Measured properties

CaHPO4(H2O)2 (at 589 nm, middle principal value) by measurement -> refractive index 1.5457
(NH4)2Cr2O7 (at 589 nm, least principal value) by measurement -> refractive index 1.716